Values from experiment

Task: give the experimental result for MoB2.
Answer: density 7.8 g/cm³

Task: give the experimental result for As2O3 (amorphous, 298 K).
Answer: density 3.74 g/cm³

Task: give the experimental result for Tl (close-packed hexagonal, 293 K).
Answer: density 11.85 g/cm³

Task: give the experimental result for Se (crystallized form; specific gravity, water at 0 C = 1).
Answer: density 4.8 g/cm³

Task: give the experimental result for K5(UO2)2F9 (triclinic, 293 K).
Answer: density 4.379 g/cm³

Task: give the experimental result for CaCO3 (R-3c, calcite, mineral specific gravity).
Answer: density 2.7 g/cm³

Task: give the experimental result for YPO4(H2O)2 (weinschenkite, gypsum type, calculated from X-ray cell, pure artificial material).
Answer: density 3.05 g/cm³

Task: give the experimental result for Al (approximate average value, 277 K).
Answer: density 2.7 g/cm³

Task: give the experimental result for ZnSe (cubic, 298 K).
Answer: density 5.262 g/cm³

Q: What density has been measured for Na6W7O24(H2O)16 (triclinic, listed as specific gravity, 287 K)?
A: 3.987 g/cm³.

Q: What density has been measured for C (Fd-3m, diamond, CVD)?
A: 3.52 g/cm³.

Task: give the experimental result for UO2 (ceramic, porosity 0 to 5%).
Answer: density 10.96 g/cm³

Q: What density has been measured for HgTe (F-43m, coloradoite, given as specific gravity of mineral)?
A: 8.09 g/cm³.

Task: give the experimental result for C (amorphous, film, ta-C, tetrahedral amorphous carbon, 88% sp3, hydrogen-free).
Answer: density 3.26 g/cm³

Q: What density has been measured for CuFeS2 (chalcopyrite)?
A: 4.19 g/cm³.

Q: What density has been measured for Pr6O11?
A: 6.8 g/cm³.

Task: give the experimental result for Sr5Al2Sb6 (orthorhombic, X-ray density).
Answer: density 4.83 g/cm³

Task: give the experimental result for XeF4 (P21/c, monoclinic, calculated from crystal structure).
Answer: density 4.04 g/cm³

Task: give the experimental result for KBr (Fm-3m, rock salt, X-ray density, 300 K).
Answer: density 2.747 g/cm³

Task: give the experimental result for MgAl2O4 (spinel, specific gravity of natural gem spinel).
Answer: density 3.6 g/cm³

Task: give the experimental result for EuGeS3 (triclinic, directly measured).
Answer: density 4.22 g/cm³

Q: What density has been measured for Si3N4 (ceramic, fully dense, pressureless sintered after nitridation (NPS), 298 K)?
A: 3.2 g/cm³.

Q: What density has been measured for NaClO3 (cubic, 298 K)?
A: 2.487 g/cm³.

Q: What density has been measured for Ti (unalloyed commercial titanium)?
A: 4.54 g/cm³.